AgBr (Fm-3m) | measured | electron mass 0.29 m_e
In0.52Al0.48As (300 K) | measured | electron mass 0.075 m_e
PbSe (Fm-3m, rock-salt, L-point conduction band minimum, relative to <111>, transverse) | measured | electron mass 0.04 m_e
Ge (high-purity n-type, above 77 K, longitudinal) | measured | electron mass 1.6 m_e
Ga2O3 (C2/m, 1e+17 carriers per cm³, β, effective mass at moderate electron concentration) | measured | electron mass 0.28 m_e
SiC (F-43m, 3C, longitudinal) | measured | electron mass 0.65 m_e
PbTe (Fm-3m, rock salt, L valley, longitudinal, 4.2 K) | measured | electron mass 0.19 m_e
Ge (smallest effective mass) | measured | electron mass 0.08 m_e
AlSb (zincblende, longitudinal) | measured | electron mass 1.8 m_e
Sn (gray tin, diamond) | measured | electron mass 0.023 m_e
CdS (300 K) | measured | electron mass 0.17 m_e
AlSb (F-43m, zincblende, transverse) | measured | electron mass 0.26 m_e
PbS (n-type, average for 1-2e19 cm-3, apparent Faraday mass assuming spherical energy surfaces, 300 K) | measured | electron mass 0.18 m_e
AlAs (X valley, transverse, 300 K) | measured | electron mass 0.19 m_e
Ag2Se | measured | electron mass 0.12 m_e
InSb (F-43m, zincblende, low temperature) | measured | electron mass 0.014 m_e
PbSe (Fm-3m, cubic, transverse) | measured | electron mass 0.04 m_e
InSb (2e+13 carriers per cm³, 10 K) | measured | electron mass 0.014 m_e
Hg0.851Cd0.149Te (6.7e+15 carriers per cm³, at Fermi level, degenerate n-type, 77 K) | measured | electron mass 0.0069 m_e
PbTe (longitudinal) | measured | electron mass 0.2 m_e
AgBr (polaron mass, low temperature) | measured | electron mass 0.29 m_e
Si (transport (conductivity) effective mass, 298 K) | measured | electron mass 0.26 m_e
Ga0.59In0.41As (n-type, n = 1e18 to 1e19 cm-3, 300 K) | measured | electron mass 0.048 m_e
GaAs (low temperature) | measured | electron mass 0.067 m_e